Table 4. Band gap of some solids
Material	Eg (eV)
LiYF4	10.3
AgF	2.8
Cs2AgF4	2.2
K2SbF2Cl3	4.01
FeAsSe	0.6
PbFe12O19	2.3